YRuB₂ has no bandgap: it is a metal.

With a bandgap of 1.8 eV, Cs₃BAs₂ is a semiconductor.